TiN (film, 298 K) was studied experimentally, and its longitudinal speed of sound equals 10200 m/s.

As measured, AlN (P63mc, film, wurtzite, thickness mode, derived from literature data, along c) is found to have a longitudinal speed of sound of 11000 m/s.

Fe3O4 (Fd-3m, magnetite, inverse spinel, along [100]) was studied experimentally, and its longitudinal speed of sound equals 7081 m/s.

As measured, Bi12GeO20 is found to have a longitudinal speed of sound of 3340 m/s.

AlN (P63mc, wurtzite) was studied experimentally, and its longitudinal speed of sound equals 11354 m/s.

Pb (from measured elastic properties) was studied experimentally, and its longitudinal speed of sound equals 2160 m/s.

SiO2 (amorphous) was studied experimentally, and its longitudinal speed of sound equals 5973 m/s.

LiNbO3 (quasi-longitudinal, piezoelectrically stiffened, along Y+36° cut normal) was studied experimentally, and its longitudinal speed of sound equals 7340 m/s.

As measured, SN (along [010]) is found to have a longitudinal speed of sound of 8700 m/s.

SiO2 (amorphous, silica glass) was studied experimentally, and its longitudinal speed of sound equals 5900 m/s.

PbS (cubic, 298 K) was studied experimentally, and its longitudinal speed of sound equals 4080 m/s.

Zn4Si2O7(OH)2(H2O) (hemimorphite, near b-c plane; along = direction cosines, along [-0.008,1.000,0.006], 298 K) was studied experimentally, and its longitudinal speed of sound equals 6562 m/s.

As measured, U (Cmcm, A20) is found to have a longitudinal speed of sound of 3370 m/s.

As measured, Al (293 K) is found to have a longitudinal speed of sound of 6374 m/s.

PbTe (Fm-3m, NaCl type) was studied experimentally, and its longitudinal speed of sound equals 2900 m/s.

BaTiO3 (298 K) was studied experimentally, and its longitudinal speed of sound equals 5000 m/s.

As measured, SiO2 (quartz, along c) is found to have a longitudinal speed of sound of 6350 m/s.

As measured, InAs0.91Sb0.09 (F-43m, zincblende, undoped 2.7 um epitaxial layer, along [011], 298 K) is found to have a longitudinal speed of sound of 4179 m/s.

LiGaO2 (orthorhombic, class 2mm, piezoelectrically stiffened, along c) was studied experimentally, and its longitudinal speed of sound equals 6450 m/s.

Bi6Cu2Se3.6Cl0.4O6 (polycrystal) was studied experimentally, and its longitudinal speed of sound equals 2837 m/s.

Be (polycrystal, hcp) was studied experimentally, and its longitudinal speed of sound equals 12678 m/s.

Tb (P63/mmc, hcp) was studied experimentally, and its longitudinal speed of sound equals 2900 m/s.

As measured, NaCN (Fm-3m, cubic, NaCl type (NaCN I), along [110], 473 K) is found to have a longitudinal speed of sound of 3632 m/s.

Hf (polycrystal) was studied experimentally, and its longitudinal speed of sound equals 3840 m/s.

As measured, Al (Fm-3m, polycrystal, fcc) is found to have a longitudinal speed of sound of 6409 m/s.

As measured, LiNbO3 (R3c, 36° Y-cut, longitudinal mode, along 36° rotated Y) is found to have a longitudinal speed of sound of 7300 m/s.

As measured, ZnO (P63mc, film, wurtzite) is found to have a longitudinal speed of sound of 6336 m/s.

TiB2 (ceramic, hot-pressed armor-grade) was studied experimentally, and its longitudinal speed of sound equals 11000 m/s.

As measured, BaTiO3 (ceramic, poled, constant D, piezoelectrically stiffened, along poling axis, 300 K) is found to have a longitudinal speed of sound of 5480 m/s.

In (I4/mmm, A6 (tetragonal)) was studied experimentally, and its longitudinal speed of sound equals 2460 m/s.

Ag (typical value) was studied experimentally, and its longitudinal speed of sound equals 3600 m/s.

As measured, Pt (from measured elastic properties) is found to have a longitudinal speed of sound of 3960 m/s.